As measured, LiNbO3 (film, RF magnetron sputtered film) is found to have a band gap of 4.2 eV.
As measured, CsF is found to have a band gap of 10.0 eV.
BaBi5Ti3O14I (Sillen-Aurivillius) was studied experimentally, and its band gap equals 2.48 eV.
K2Sn2S8 (monoclinic) was studied experimentally, and its band gap equals 2.08 eV.
SnTe (direct at L, 0 K) was studied experimentally, and its band gap equals 0.3 eV.
As measured, BaGa2SnSe6 (trigonal) is found to have a band gap of 1.95 eV.
CdGeP2 (I-42d, chalcopyrite) was studied experimentally, and its band gap equals 1.7 eV.
ZnO was studied experimentally, and its band gap equals 3.25 eV.